Laboratory data

- GaN (P63mc, 2H, along a, 300 K): electron mobility (experimental) 1000 cm²/(V s)
- In (drift): electron mobility (experimental) 6 cm²/(V s)
- SiC (3C, maximum, 300 K): electron mobility (experimental) 900 cm²/(V s)
- Mg2Sn0.8Ge0.2 (polycrystal, heavily Sb-doped n-type, Hall, 298 K): electron mobility (experimental) 46 cm²/(V s)
- PtSb2 (300 K): electron mobility (experimental) 420 cm²/(V s)
- GaN: electron mobility (experimental) 1200 cm²/(V s)
- GaN (1.3e+16 carriers per cm³, dislocation density 2.3e5 cm-2): electron mobility (experimental) 1160 cm²/(V s)
- CuInSe2 (maximum value): electron mobility (experimental) 150 cm²/(V s)